Measured properties

| compound | bulk modulus [GPa], lab-measured |
|---|---|
| Ag (adiabatic, from single-crystal constants, 298 K) | 102 |
| NaCl (from experimental elastic constants) | 25.13 |
| Mg0.88Fe0.12SiO3 (perovskite, isothermal, from data above 20 GPa only, 298 K) | 263 |
| LiI (Fm-3m, rocksalt, room-temperature data, 298 K) | 19.2 |
| K3C60 (fcc) | 28 |
| PON (cristobalite-type, rough Birch-Murnaghan fit to all P-V data, including above the 12-20 GPa transition, 298 K) | 80 |
| MgH2 (distorted CaF2 type) | 47.4 |
| MgO (adiabatic, from single-crystal elastic constants, 800 K) | 153.6 |
| MgSiO3 (bridgmanite, adiabatic, 298 K) | 264 |
| CaCO3 (R-3c, calcite, 298 K) | 69 |
| K (298 K) | 3.12 |
| MgAl2O4 (Fd-3m, spinel, adiabatic, 298 K) | 195 |
| InSb (from single-crystal elastic constants, 600 K) | 38.9 |
| Re (fourth-order Birch equation fit, zero pressure) | 364.97 |
| Mg1.8Fe0.2SiO4 (Pnma, olivine, isothermal, 1500 K) | 101.3 |
| Be | 115 |